Measured properties

Experiment gives Th0.111La0.889O1.5555 (ψ2 (15R), approximate composition, hexagonal cell) a unit cell of a = 3.954 Å, c = 46.6 Å.
Experiments find that NiSO4(H2O)6 (P41212, retgersite) has a unit cell of a = 6.783 Å, c = 18.288 Å.
Experiment gives K2SeO4 (phase II, orthorhombic Pnam) a unit cell of a = 7.661 Å, b = 10.466 Å, c = 6.003 Å.
Experiment gives K2ReCl6 (Fm-3m, K2PtCl6 type, 120 K) a unit cell of a = 9.795 Å.
Experiments find that Ca(IO3)2 (lautarite) has a unit cell of a = 7.28 Å, b = 11.3 Å, c = 7.148 Å.
Experiment gives Ni0.543P0.162Sn0.295 (P63/mmc, Ni3Sn2 HT, InNi2 type, annealed at 850 C, composition by EPMA) a unit cell of a = 3.817 Å, c = 5.22 Å.
Experiments find that LaYbS3 (α, YScS3 type) has a unit cell of a = 7.356 Å, b = 6.698 Å, c = 9.867 Å.
Experiment gives Ti2AlNb (O, orthorhombic, approximate stoichiometry) a unit cell of b = 9.57 Å.
Experiments find that Th0.6Y0.8(WO4)2.4 (α-Th(WO4)2 type, hexagonal, solid solution limit, 40 mol% Y2(WO4)3) has a unit cell of a = 17.43 Å, c = 6.293 Å.
Experiments find that TiAl3 (Pm-3m, metastable L1_2, AuCu3 type, made by mechanical alloying) has a unit cell of a = 3.967 Å.
Experiments find that CdHo4S7 (Y5S7 type) has a unit cell of c = 11.45 Å.
Experiment gives Ba5OH(PO4)3 (H5_7 type) a unit cell of a = 10.22 Å, c = 7.68 Å.
Experiment gives (NH4)2O(Al2O3)11 (β-alumina) a unit cell of a = 5.596 Å, c = 22.888 Å.
Experiments find that NdOI (P4/nmm, PbFCl type) has a unit cell of a = 4.056 Å, c = 9.183 Å.
Experiments find that Ti0.98C0.02 (P63/mmc, A3 (hcp), solubility limit) has a unit cell of a = 2.967 Å, c = 4.767 Å.
Experiment gives MnO2H (orthorhombic, Pbnm setting) a unit cell of a = 4.58 Å, b = 10.76 Å, c = 2.89 Å.
Experiment gives V2O3 (R-3c, karelianite) a unit cell of a = 4.99 Å, c = 13.98 Å.
Experiment gives Cu (ccp) a unit cell of a = 3.615 Å.
Experiments find that Cd(OH)1.33Cl0.67 (C6 type (CdI2), hydroxychloride III) has a unit cell of a = 3.58 Å, c = 5.54 Å.
Experiment gives NdPO4 (monazite) a unit cell of a = 6.745 Å, b = 6.964 Å, c = 6.435 Å.
Experiments find that Fe3O4 (Fd-3m, magnetite (spinel)) has a unit cell of a = 8.397 Å.
Experiment gives FeSb2 (marcasite type) a unit cell of a = 3.195 Å.
Experiments find that Sr2VO3.64 (I4/mmm, powder, K2NiF4 type (n=1 layered perovskite)) has a unit cell of a = 3.829 Å, c = 12.6 Å.
Experiments find that CsTiS2 (powder) has a unit cell of a = 3.5 Å, c = 24.51 Å.